Ce2(SO4)3(H2O)4 (monoclinic) | measured | unit cell a = 13.39 Å, b = 7.25 Å, c = 18.33 Å